| formula | superconducting temperature [K], measured |
|---|---|
| NbN (Fm-3m, B1, bulk) | 17 |
| Tc0.50W0.50 | 7.52 |
| Mo6Se7I (PbMo6S8 type) | 7.6 |
| Na2CsC60 | 10.5 |
| YBa2Cu3O6.67 (orthorhombic) | 60 |
| TlBa2Ca3Cu4O10.5 (nominal oxygen content) | 120 |
| Li2Pt3B (polycrystal, zero resistance) | 3.05 |
| NdMo6S8 (Chevrel phase) | 3.5 |
| Zr3Au | 0.92 |
| K2CsC60 | 24.5 |
| Sn (β (white tin)) | 3.72 |
| V (bcc) | 5.4 |
| Li0.06ZrNCl (maximum Tc versus Li doping) | 15.2 |
| La1.85Sr0.15CuO4 (polycrystal, transition temperature, above the midpoint) | 38.5 |
| Tl2Ba2CaCu2O8 (tetragonal Tl-2212) | 108 |
| ErBa2Cu3O7 | 92.5 |
| Bi2Sr2CaCu2O8 (2212, onset) | 93.2 |
| Hg (solid, separated isotopes, mean mass number 203.0) | 4.146 |
| Tl2Ba2CaCu2O8 (Tl-2212, highest reported, optimized doping, nominal oxygen content) | 110 |
| Fe3Sc2Si5 (Sc2Fe3Si5 type) | 4.52 |
| V3Ir | 1.39 |
| V3Ga (Pm-3n, A15) | 15.3 |
| TaC0.99 (polycrystal) | 9.7 |
| Tl2Ba2Ca2Cu3O10 (2223, ideal formula) | 122 |